formula & method & linear thermal expansion coefficient [10⁻⁶/K] \\
\hline
Li2SO4(H2O) (along b) & experiment & 28 \\
Cd (along c, 10 K) & experiment & 7.2 \\
Fe (100 K) & experiment & 6 \\
H2O (ordinary hexagonal ice, 273 K) & experiment & 50 \\